[lab-measured] ZrZn2 (Fd-3m, cubic Laves C15, weak itinerant-electron ferromagnet): magnetic order = ferromagnetic
[lab-measured] Sr2CoWO6 (B-site ordered perovskite): magnetic order = antiferromagnetic